Laboratory data

Be (373 K) by measurement -> thermal conductivity 138 W/(m K)
CaCO3 (R-3c, calcite, 194 K) by measurement -> thermal conductivity 6.8 W/(m K)
Nb4AlC3 (ceramic, hot pressed, 1500 K) by measurement -> thermal conductivity 21.2 W/(m K)
In (bct, 200 K) by measurement -> thermal conductivity 89.7 W/(m K)
Al2O3 (ceramic, 99.5% pure substrate, density 3.85 g/cm3, 573 K) by measurement -> thermal conductivity 18.7 W/(m K)
CaF2 (crystal with cracks, 373 K) by measurement -> thermal conductivity 7.99 W/(m K)
Re (1200 K) by measurement -> thermal conductivity 45.7 W/(m K)
HfN0.92 (ceramic, 293 K) by measurement -> thermal conductivity 18 W/(m K)
W (Im-3m, bcc) by measurement -> thermal conductivity 168 W/(m K)
Al0.17Ga0.83N (film, cross-plane, 65 nm layer in multilayer on Si, reduced by size effect, 300 K) by measurement -> thermal conductivity 9.7 W/(m K)
Zr0.2Ce0.2Hf0.2Ti0.2Sn0.2O2 (ceramic, fluorite, 298 K) by measurement -> thermal conductivity 1.28 W/(m K)
Al (solid at melting point, 933.6 K) by measurement -> thermal conductivity 210 W/(m K)
CoSb3 (Im-3, skutterudite, approximate value, 573 K) by measurement -> thermal conductivity 3 W/(m K)
SrBa7Al16Si30 (1e+21 carriers per cm³, type I clathrate, total, 298 K) by measurement -> thermal conductivity 2.3 W/(m K)
As2Te3 (298 K) by measurement -> thermal conductivity 2.5 W/(m K)
MoS2 (film, 2 layers, exfoliated, in the basal plane, 300 K) by measurement -> thermal conductivity 77 W/(m K)
Zn (pure, 273.15 K) by measurement -> thermal conductivity 112.81 W/(m K)
BaY2F8 (along b, 101 K) by measurement -> thermal conductivity 9.7 W/(m K)
Fe (Armco iron, 373 K) by measurement -> thermal conductivity 66.9 W/(m K)
U0.8Pu0.2N (500 K) by measurement -> thermal conductivity 14.5 W/(m K)
Cu (oxygen-free high-conductivity grade) by measurement -> thermal conductivity 385 W/(m K)
Al2O3 (ceramic, 2073 K) by measurement -> thermal conductivity 7.11 W/(m K)
S (200 K) by measurement -> thermal conductivity 0.4 W/(m K)
Ni (99.9% pure, 673 K) by measurement -> thermal conductivity 58.8 W/(m K)
Si0.7Ge0.3 (n-type, doped thermoelectric alloy, 300 K) by measurement -> thermal conductivity 4.59 W/(m K)
Ti2AlN (sample with high residual resistivity ratio, 298 K) by measurement -> thermal conductivity 60 W/(m K)
C (monolayer, graphene, exfoliated, supported on SiO2 substrate, approximate, in the basal plane) by measurement -> thermal conductivity 600 W/(m K)
Ni (film, metallisation layer, typical value) by measurement -> thermal conductivity 60 W/(m K)
Si3N4 (ceramic, gas-pressure sintered 1900 °C 48 h, Yb2O3 + MgSiN2 additives, 298 K) by measurement -> thermal conductivity 142 W/(m K)
Al6Si2O13 (ceramic, mullite) by measurement -> thermal conductivity 5.2 W/(m K)
Ir (150 K) by measurement -> thermal conductivity 159 W/(m K)
MgO (500 K) by measurement -> thermal conductivity 32.2 W/(m K)